Measured properties

When BiB3O6 (α, 298 K) is measured, the elastic constant C46 is -10 GPa.